Measured properties

| compound | thermal conductivity [W/(m K)], experimental |
|---|---|
| CuCl (cubic, 250 K) | 1 |
| Fe (Im-3m, δ, solid at melting point, 1809 K) | 33 |
| BeO (ceramic, 99.5% BeO, density 2.87 g/cm3, 298 K) | 250 |
| Bi2Te2Se (total, zero Seebeck coefficient, conductivity 85 S/cm) | 1.56 |
| In (polycrystal, 400 K) | 75 |
| Al (500 K) | 239 |
| CaCO3 (R-3c, calcite, average value) | 3.6 |
| Y (rod specimen, longitudinal, 311 K) | 10.4 |
| Sn (normal state; typical value, depends on purity and specimen size, 0.8 K) | 6000 |
| Li (bcc, 300 K) | 84.7 |
| Cu0.1TiS2 (polycrystal, lattice part, textured polycrystal, in the basal plane, 800 K) | 0.77 |
| C (Fd-3m, film, diamond, polycrystalline, hot-filament CVD, 95 um thick) | 710 |
| YH1.60 (1150 K) | 12 |
| ZrO2 (ceramic, sintered, 0% porosity, 900 K) | 1.8 |
| NbC (face-centred cubic) | 14 |
| W (293 K) | 168.63 |
| U (873 K) | 39 |
| ZrO2 (ceramic, cubic) | 2 |
| CrB2 (298 K) | 22.38 |
| As2Te3 (polycrystal, approximate value, 300 K) | 1.1 |
| Ge0.25Si0.75 (296 K) | 8.5 |
| KI (Fm-3m, NaCl structure, 298 K) | 2.9 |
| Sn | 59 |
| Al2O3 (ceramic, corundum, 99.5% alumina substrate) | 31 |